Measured properties

## EuSe (Fm-3m, NaCl type, ferromagnetic state in applied field, 0 K)
Lab-measured results
saturation moment per atom: 3.4 μB

## Co (bulk value)
Lab-measured results
saturation moment per atom: 1.7 μB

## MnFe2O4 (Fd-3m, spinel, inversion parameter 0.07)
Lab-measured results
saturation moment per atom: 0.66 μB

## Na2NiCoF7 (spontaneous moment, extrapolated to 0 K)
Lab-measured results
saturation moment per atom: 0.082 μB

## Gd3Fe5O12 (garnet)
Lab-measured results
saturation moment per atom: 0.8 μB

## Ho (hcp, along b, 0 K)
Lab-measured results
saturation moment per atom: 10 μB

## Pr2Ni7 (probably not fully saturated)
Lab-measured results
saturation moment per atom: 0.48 μB

## Ni0.533Pt0.467 (chemically disordered)
Lab-measured results
saturation moment per atom: 0.06 μB

## Ti7Fe4Ru18B8 (at 5.8 T, 5 K)
Lab-measured results
saturation moment per atom: 0.049 μB

## Zn0.7Co0.3O (film)
Lab-measured results
saturation moment per atom: 0.025 μB

## Tm (P63/mmc, hcp)
Lab-measured results
saturation moment per atom: 7.1 μB

## NiFe2O4 (0 K)
Lab-measured results
saturation moment per atom: 0.34 μB

## CrBr3 (R-3, BiI3 type)
Lab-measured results
saturation moment per atom: 0.75 μB

## NiAlFeO4 (spinel)
Lab-measured results
saturation moment per atom: 0.091 μB

## Fe0.625Ni0.375 (mean moment, mainly fcc, 2 K)
Lab-measured results
saturation moment per atom: 1.9 μB

## La0.85Ba0.15Fe0.15Mn0.85O3 (perovskite, maximum field 2 T, 10 K)
Lab-measured results
saturation moment per atom: 0.53 μB